Reported measurements

| composition | melting point [°C], lab-measured |
|---|---|
| Fe3O4 (magnetite) | 1594 |
| MoCl5 | 194.4 |
| Na6ZnS4 (incongruent) | 820 |
| K2Si2O5 | 1041 |
| NpBr4 | 464 |
| LiHSO4 | 170.5 |
| Li3ZnGe (δ, incongruent, peritectic) | 497 |
| NiO (Fm-3m, NaCl type) | 1950 |
| NbC (Fm-3m, rock salt) | 3760 |
| Ce2S3 | 2100 |
| Mn(NO3)2(H2O)3 | 35.5 |
| Ba2Na(NbO3)5 (orthorhombic) | 1437 |
| CaCl2(H2O)6 | 30.2 |
| TiO2 (tetragonal) | 1838 |
| YAlO3 (Pnma, perovskite) | 1875 |
| ScRu (Pm-3m, CsCl type) | 2210 |